Reported measurements

As measured, Ga2O3 (C2/m, 4.8e+17 carriers per cm³, β, optical mobility from plasma broadening, taking m*=0.28; n-type, unintentionally doped, along c*) is found to have an electron mobility of 19 cm²/(V s).

AgCl (300 K) was studied experimentally, and its electron mobility equals 50 cm²/(V s).

GaInO3 (film, 1.9e+20 carriers per cm³, degenerate n-type) was studied experimentally, and its electron mobility equals 19 cm²/(V s).

As measured, SnO2 (film, 2.7e+20 carriers per cm³, F-doped, 0.96% F:Sn, sprayed coating, DC electrical, 298 K) is found to have an electron mobility of 33 cm²/(V s).

As measured, GaN (P63mc, film, wurtzite, approximate record value, plasma-MBE epilayer on MOCVD GaN template, 300 K) is found to have an electron mobility of 1200 cm²/(V s).

ZnSb was studied experimentally, and its electron mobility equals 60 cm²/(V s).

As measured, SiC (4H, bulk, approximate) is found to have an electron mobility of 850 cm²/(V s).

As measured, ZnTe (undoped, 300 K) is found to have an electron mobility of 73 cm²/(V s).

As measured, SnO2 (298 K) is found to have an electron mobility of 160 cm²/(V s).

GaAs (450 K) was studied experimentally, and its electron mobility equals 5000 cm²/(V s).

In0.486Ga0.514P (film, epitaxial on GaAs, slightly anisotropic transport, Hall, 175 K) was studied experimentally, and its electron mobility equals 8950 cm²/(V s).

As measured, PbSe (maximum value, Hall, 77 K) is found to have an electron mobility of 16500 cm²/(V s).

SiC (P63mc, 1e+17 carriers per cm³, 4H, n-type) was studied experimentally, and its electron mobility equals 500 cm²/(V s).

As measured, Au (drift) is found to have an electron mobility of 30 cm²/(V s).

SiO2 (amorphous, film, approximate, low field) was studied experimentally, and its electron mobility equals 30 cm²/(V s).

As measured, GaSb (film, 1e+18 carriers per cm³, n-type, Te-doped, MBE-grown, 300 K) is found to have an electron mobility of 1900 cm²/(V s).